Fe2O3 (R-3c, α (hematite), corundum, bulk, below 260 K; weak ferromagnet above) | experimental | magnetic order antiferromagnetic
CeRhSi3 | experimental | magnetic order antiferromagnetic
V2O3 (C2/c, monoclinic, low-temperature insulating phase) | experimental | magnetic order antiferromagnetic
GdNi2 | experimental | magnetic order ferromagnetic
EuFeO3 (Pnma, with weak ferromagnetic moment) | experimental | magnetic order antiferromagnetic
Ni0.1Pd0.9 (fcc, disordered alloy) | experimental | magnetic order ferromagnetic
FeO (Fm-3m, rock salt) | experimental | magnetic order antiferromagnetic
FeNi3 (ordered structure) | experimental | magnetic order ferromagnetic
NiS (P63/mmc, NiAs type) | experimental | magnetic order antiferromagnetic
Fe2O3 (hematite (α), spin-canted, weak parasitic ferromagnetism) | experimental | magnetic order antiferromagnetic
(Cr0.954Al0.046)0.95Mo0.05 (powder, commensurate spin-density wave, 4 K) | experimental | magnetic order antiferromagnetic
EuSe (fcc) | experimental | magnetic order antiferromagnetic
BaZnFe17O27 (W-type hexagonal ferrite) | experimental | magnetic order ferrimagnetic
CePtSn | experimental | magnetic order antiferromagnetic
GdNiAl (P-62m, Fe2P type) | experimental | magnetic order ferromagnetic
Sr2CrOsO6 (R-3) | experimental | magnetic order ferrimagnetic
GdMnO3 (Mn A-type with weak ferromagnetic component) | experimental | magnetic order antiferromagnetic
Mn3Rh | experimental | magnetic order antiferromagnetic
FeCl2 (layered hexagonal) | experimental | magnetic order antiferromagnetic
Nd0.5Sr0.5MnO3 (CE-type, charge-ordered, zero field) | experimental | magnetic order antiferromagnetic
Cr2Ge2Te6 (bulk) | experimental | magnetic order ferromagnetic
Tb3Fe5O12 (garnet, non-collinear) | experimental | magnetic order ferrimagnetic
Ce(Pt0.9Pd0.1)6Al3 (polycrystal) | experimental | magnetic order antiferromagnetic
LiErF4 (I41/a, scheelite, moments in the ab plane) | experimental | magnetic order antiferromagnetic
Mn0.985CoGe1.015 (Pnma, polycrystal, TiNiSi type) | experimental | magnetic order ferromagnetic
SrMn0.5Sb0.5O3 (tetragonal distorted perovskite) | experimental | magnetic order antiferromagnetic
CePd5Al2 (I4/mmm, ZrNi2Al5 type) | experimental | magnetic order antiferromagnetic
CuF2 (distorted rutile) | experimental | magnetic order antiferromagnetic
RbFeF3 (G-type) | experimental | magnetic order antiferromagnetic
Cr2Te3 (film) | experimental | magnetic order ferromagnetic
Ga0.965Mn0.035As (film, zincblende) | experimental | magnetic order ferromagnetic
Fe0.5Mn0.5 (polycrystal, annealed) | experimental | magnetic order antiferromagnetic